Experimental results

| compound | melting point [°C], lab-measured |
|---|---|
| BCl3 | -108.5 |